Values from experiment

FeP2 (2p3/2, for P) was studied experimentally, and its core-level binding energy equals 129.8 eV.
As measured, TiO2 (film, O 1s, Ti-O component, sol-gel coating, for O) is found to have a core-level binding energy of 530.2 eV.
Co (2s, for Co) was studied experimentally, and its core-level binding energy equals 925.1 eV.
PbSe (4f5/2, Na and Cl doped, for Pb) was studied experimentally, and its core-level binding energy equals 142.4 eV.
Fe (2s, for Fe) was studied experimentally, and its core-level binding energy equals 844.6 eV.
As measured, CaO (2p3/2, referenced to adventitious C 1s at 284.9 eV, for Ca) is found to have a core-level binding energy of 347.5 eV.
Rh (3d5/2, metallic, for Rh) was studied experimentally, and its core-level binding energy equals 307.4 eV.
Sn (4s, for Sn) was studied experimentally, and its core-level binding energy equals 137.2 eV.
As measured, BiFeO3 (Fe 2p1/2, lightly Gd-doped sample, for Fe) is found to have a core-level binding energy of 723.6 eV.
Zr74Ni26 (amorphous, 3d5/2, relative to Fermi level, for Zr) was studied experimentally, and its core-level binding energy equals 178.9 eV.
V2O5 (film, 1s, for O) was studied experimentally, and its core-level binding energy equals 529.8 eV.
TiO2 (film, Ti 2p, component in surface passive film, for Ti) was studied experimentally, and its core-level binding energy equals 458.5 eV.
SnO2 (Sn 3d5/2, Sn4+ component, Pt-doped sensor surface, for Sn) was studied experimentally, and its core-level binding energy equals 486.7 eV.
As measured, Cs11O3Rb7 (4p1/2, for Rb) is found to have a core-level binding energy of 16.2 eV.
WO3 (film, triclinic, 4f7/2, annealed at 500 C in air, for W) was studied experimentally, and its core-level binding energy equals 35.6 eV.
As measured, BiOCl (P4/nmm, powder, tetragonal, 4f7/2, for Bi) is found to have a core-level binding energy of 159.6 eV.
As measured, Co (film, 2p1/2, Co layer at MgO/Co interface, C 1s at 284.6 eV, for Co) is found to have a core-level binding energy of 793.3 eV.
SiO2 (Si 2s, for Si) was studied experimentally, and its core-level binding energy equals 154.8 eV.
Ti (Ti 2p3/2, for Ti) was studied experimentally, and its core-level binding energy equals 454 eV.
As measured, Al2O3 (film, O 1s, thin oxide film on Al(111) after 10^5 L oxygen, for O, 300 K) is found to have a core-level binding energy of 532.4 eV.
As measured, Bi2S3 (polycrystal, 2p3/2, matrix of sample with 0.25 wt% FeCoNi added, Cl-doped, for S) is found to have a core-level binding energy of 160.8 eV.
As measured, Al2O3 (film, 2p, 0.8 nm interlayer in HfO2 gate stack on Si, shifted by interface dipole and band bending, for Al) is found to have a core-level binding energy of 75.45 eV.
As measured, Ni (2p3/2, relative to Fermi level, for Ni) is found to have a core-level binding energy of 852.44 eV.
Au (film, 4f7/2, cleaned film, external standard, for Au) was studied experimentally, and its core-level binding energy equals 84 eV.